Measured properties

| compound | Schottky barrier for holes [meV], lab-measured |
|---|---|
| C (diamond, hydrogen-terminated surface with air adsorbate layer, Al partly oxidized, with Al) | 570 |